[experimental] MgO (273 K): heat capacity = 35 J/(mol K)
[experimental] Tb (hcp, 298 K): heat capacity = 29 J/(mol K)